{"formula": "Cu2NiSnS4 (cubic)", "source": "experimental", "unit cell": "a = 5.425 Å"}
{"formula": "YbBa2Cu3O7 (orthorhombic)", "source": "experimental", "unit cell": "a = 3.834 Å"}
{"formula": "Au (Fm-3m, fcc)", "source": "experimental", "unit cell": "a = 4.08 Å"}
{"formula": "K3Ba3C60 (Im-3, bcc)", "source": "experimental", "unit cell": "a = 11.24 Å"}